Values from experiment

(NH4)H2PO4 (clamped, high frequency, in the basal plane) was studied experimentally, and its static permittivity equals 58.
As measured, GaN (undoped, 298 K) is found to have a static permittivity of 9.7.
As measured, ZnGeP2 (I-42d, at 10-70 MHz, along c) is found to have a static permittivity of 12.
Bi2Te3 (R-3m, in the basal plane) was studied experimentally, and its static permittivity equals 290.
As measured, Nb2O5 (ceramic, at 1 MHz) is found to have a static permittivity of 67.
Te (approximate) was studied experimentally, and its static permittivity equals 35.
As measured, Pb(Mg0.25Nb0.5Ti0.25)O3 (free (constant stress), along poling direction) is found to have a static permittivity of 2560.
Bi0.98Sr0.02Fe0.98Mn0.02O3 (R3c, film, rhombohedrally distorted perovskite, at 100 kHz, annealed at 525 C) was studied experimentally, and its static permittivity equals 232.
ZnSe (cubic, 298 K) was studied experimentally, and its static permittivity equals 8.1.
KH2PO4 (tetragonal, unclamped, along c) was studied experimentally, and its static permittivity equals 20.8.
NaAlSi3O8 (albite, natural mineral, impurities and moisture may affect value) was studied experimentally, and its static permittivity equals 6.
As measured, SiO2 (amorphous, film, reactively sputtered in pure oxygen) is found to have a static permittivity of 3.9.